Measured properties

composition, source, hyperfine field [T]
"FeS (P-62c, troilite, natural, in Ohuma L5 chondrite, for Fe)", experimental, 31
"FeOOH (goethite, saturation value from Brillouin fit, well-crystalline natural sample, for Fe)", experimental, 51
"Lu2Fe14B (4e site, for Fe, 298 K)", experimental, 27
"GdMnSi (dilute Sn impurity probe, field negative in sign, for Sn, 77 K)", experimental, 26
"Y1.5Gd1.5Al0.4Cr0.4Fe4.2O12 (Ia-3d, powder, garnet, octahedral (a) site, for Fe, 298 K)", experimental, 46
"BaFe12O19 (ceramic, M-type hexaferrite, 2b site, for Fe)", experimental, 41
"Mg0.75Mn0.5Fe1.75O4 (single spectrum, for Fe, 77 K)", experimental, 51
"Fe82Cr2B16 (amorphous, mean of distribution, metallic glass, for Fe, 298 K)", experimental, 23
"CoGa1.8Fe0.2O4 (Fd-3m, spinel, B site, mean, zero applied field, low temperature, for Fe)", experimental, 50
"Fe0.55Mn0.362Al0.075C0.01Cu0.003 (polycrystal, fcc austenite, mean of hyperfine field distribution, for Fe, 298 K)", experimental, 2.8
"Li0.61Ti0.29Fe2.07O4 (powder, spinel, octahedral B site, for Fe, 298 K)", experimental, 50
"Fe (at dilute implanted Dy impurity, for Dy, 5 K)", experimental, 620
"Ba2FeF6 (for Fe, 4.2 K)", experimental, 22
"Mn0.5Mg0.75Fe1.75O4 (polycrystal, single unresolved sextet; approximate composition, for Fe, 77 K)", experimental, 51
"FeO(OH) (lepidocrocite, approximate value, for Fe, 4.2 K)", experimental, 46
"FeOOH (goethite, corrosion product in mixed deposit, for Fe, 300 K)", experimental, 36
"Fe2O3 (R-3c, hematite, hematite component in archaeological furnace lump, possibly impure, for Fe, 298 K)", experimental, 51
"FeOOH (akaganeite, third of three sextets, for Fe, 4.2 K)", experimental, 47
"Li0.5Fe2.5O4 (spinel, B-site, for Fe, 300 K)", experimental, 52
"Fe3(PO4)2(H2O)8 (vivianite, Fe(II) site with larger quadrupole splitting, for Fe, 5 K)", experimental, 14
"Y3Fe5O12 (Ia-3d, garnet, d site, for Fe, 85 K)", experimental, 46
"Co50Fe40Ni10 (powder, bcc, mean of field distribution, as mechanically alloyed, for Fe)", experimental, 32
"Gd2Fe14B (8j2 site, for Fe, 298 K)", experimental, 36
"BaFe11MnO19 (powder, hexaferrite, 12k site, component 1, for Fe, 300 K)", experimental, 41
"CuFeS2 (powder, chalcopyrite, major maximum of field distribution, 42 nm crystallites, for Fe, 110 K)", experimental, 37
"Fe2.75Cr0.25Al0.5Si0.5 (Fe with 4 Fe nearest neighbours (A,C site), for Fe, 298 K)", experimental, 20
"Li0.61Ti0.29Fe2.07O4 (powder, spinel, tetrahedral A site, for Fe, 77 K)", experimental, 51
"Cu0.5Co0.5Fe1.95Gd0.05O4 (powder, spinel, B (octahedral) site, for Fe, 298 K)", experimental, 49
"Fe (dilute impurity in iron host, for Ce)", experimental, 41
"EuFe1.8Ni0.2As2 (for Eu, 4.2 K)", experimental, 28
"PrCo4B (2c site, for Co, 4.2 K)", experimental, 0.7
"SrFe11O19 (P63/mmc, powder, magnetoplumbite, 12k site, nominal Fe-deficient composition, for Fe, 298 K)", experimental, 42